Experiments find that CaF2 (Mn-doped phosphor) has a density of 3180 kg/m³.
Experiment gives Al72Pd19.5Mn8.5 (icosahedral quasicrystal) a density of 4800 kg/m³.
Experiment gives SiO2 (β-tridymite, high-temperature form) a density of 2240 kg/m³.
Experiments find that Co0.5128Al0.4850 (Pm-3m, polycrystal, B2) has a density of 6077 kg/m³.
Experiment gives BeBr2 (293 K) a density of 3460 kg/m³.
Experiments find that W (fibre, 50-500 um diameter) has a density of 19300 kg/m³.
Experiments find that MgFe2O4 (spinel) has a density of 4500 kg/m³.
Experiment gives V (1000 K) a density of 5920 kg/m³.
Experiment gives Mn (298 K) a density of 7473 kg/m³.
Experiments find that Na2SO4(H2O)10 (Glauber's salt) has a density of 1460 kg/m³.
Experiments find that Ca4Al2O6Cl2(H2O)6 (AFm) has a density of 2080 kg/m³.
Experiment gives As2O3 (monoclinic (claudetite II)) a density of 4020 kg/m³.